compound & method & isomer shift [mm/s] \\
\hline
CoSb (powder, hexagonal, relative to InSb at 4 K, for Sb, 4 K) & experiment & -0.24 \\
SnO (tetragonal, relative to SnO2, for Sn) & experiment & 2.8 \\
SrTeO3 (vs 125I/Cu source, for Te, 80 K) & experiment & 0.66 \\
MnTe2 (against ZnTe source, for Te, 293 K) & experiment & 0 \\
Sn (α, 119Sn, relative to SnO2, for Sn) & experiment & 2.02 \\
NpRh3 (237Np, against NpAl2, for Np, 4.2 K) & experiment & -3.21 \\
SrFe12O19 (powder, M-type hexagonal ferrite, 12k site, relative to 57Fe in Rh, for Fe, 298 K) & experiment & 0.222 \\
EuMnO3 (relative to 151Sm (SmF3) source, for Eu, 77.9 K) & experiment & 0.77 \\